compound, source, Curie temperature [K]
"Dy (hexagonal, ferromagnetic to helical antiferromagnetic)", measured, 90
"Fe (film, (110) face, 2.0 monolayers thick on Ag(111))", measured, 466
"Bi2NiMnO6 (film, double perovskite, approximate)", measured, 100
CoCr0.4Ga0.6 (quenched), measured, 442
Pr5Co19B6, measured, 380
Ni0.748Al0.252 (Ni3Al), measured, 30
"Tb3Fe5O12 (Ia-3d, garnet, ferrimagnetic Neel temperature)", measured, 568
La(Ni0.975Al0.025)13 (amorphous), measured, 220